Researchers measured GaAs (at 619.8 nm, intrinsic, 298 K) and found that its refractive index is 3.878. Researchers measured RbH2PO4 (at 347.2 nm, in the basal plane, 298 K) and found that its refractive index is 1.5284. When K2ZrF6 (greatest principal value) is measured, the refractive index is 1.466. Researchers measured CaHPO4 (P-1, at 589 nm, monetite, least principal value) and found that its refractive index is 1.587. When Ca2(IO3)2CrO4 (P21/c, at 589 nm, dietzeite, least principal value) is measured, the refractive index is 1.825. When ZnSe (at 550 nm, cubic (-43m)) is measured, the refractive index is 2.66. Researchers measured NH4H2AsO4 (at 589.3 nm, along c) and found that its refractive index is 1.522. Researchers measured Ca2(UO2)3O2(PO4)2(H2O)7 (Pbca, at 589 nm, phurcalite, greatest principal value) and found that its refractive index is 1.749. When Ba0.7Sr0.3TiO3 (film, at 600 nm, sputtered on Corning glass substrate) is measured, the refractive index is 2.4. Researchers measured AlAs (at 633 nm) and found that its refractive index is 3.11. When NH4ClO4 (Pnma, at 589 nm, orthorhombic, H0_2, middle principal value) is measured, the refractive index is 1.4828. When Sr0.75Ba0.25Nb2O6 (at 633 nm, along c) is measured, the refractive index is 2.3.